{"formula": "LaO0.5F0.5BiS2 (approximate, sample annealed under high pressure)", "source": "measured", "superconducting temperature [K]": 10}
{"formula": "Tl2Ba2CaCu2O8 (I4/mmm, Tl-2212, highest reported)", "source": "measured", "superconducting temperature [K]": 115}